Laboratory data

When Pb3Fe2WO9 (perovskite, approximate; antiferromagnetic to paramagnetic; further magnetic transition near 20 K) is measured, the Néel temperature is 350 K.
Researchers measured DyOOH and found that its Néel temperature is 9 K.
Researchers measured BaCr2S4 (hexagonal) and found that its Néel temperature is 68 K.
When BaNiF4 is measured, the Néel temperature is 70 K.
Researchers measured DyBi and found that its Néel temperature is 13 K.
When UIn3 (Pm-3m, AuCu3 type) is measured, the Néel temperature is 95 K.
When FeI2 (P-3m1, CdI2 type) is measured, the Néel temperature is 9.3 K.
When NaOsO3 (perovskite) is measured, the Néel temperature is 410 K.
Researchers measured IrMn3 (γ, atomically disordered) and found that its Néel temperature is 730 K.
When LaVO3 (perovskite, approximate; canted spins) is measured, the Néel temperature is 142 K.
When Er2Ti2O7 (Fd-3m, pyrochlore, approximate value) is measured, the Néel temperature is 1.2 K.
When LaFeO3 (Pnma, perovskite) is measured, the Néel temperature is 750 K.
Researchers measured Ho3Al5O12 (Ia-3d, garnet) and found that its Néel temperature is 0.85 K.
Researchers measured SrLaFeO4 (I4/mmm, K2NiF4 type) and found that its Néel temperature is 380 K.
Researchers measured Sr2YRu0.8Cu0.2O6 (ceramic, orthorhombic double perovskite, kink in field-cooled susceptibility) and found that its Néel temperature is 26 K.
When Er (c-axis modulated structure) is measured, the Néel temperature is 80 K.
When FeS is measured, the Néel temperature is 593 K.
When KFeCl3 (Pnma) is measured, the Néel temperature is 16 K.
Researchers measured CeFeAsO (ZrCuSiAs type, Fe spin-density-wave ordering) and found that its Néel temperature is 140 K.
Researchers measured Ho (paramagnet to helical antiferromagnet) and found that its Néel temperature is 133 K.
Researchers measured ErMn4Al8 and found that its Néel temperature is 15 K.
When Cr0.34Pd0.66 (approximate) is measured, the Néel temperature is 65 K.
When Co2SiO4 is measured, the Néel temperature is 50 K.
Researchers measured Cr2O3 (approximate) and found that its Néel temperature is 307 K.